Reported measurements

By experiment, one obtains for Zr (at 488 nm, in the basal plane) an extinction coefficient of 2.8.
By experiment, one obtains for CsK2Sb (at 206 nm) an extinction coefficient of 1.5.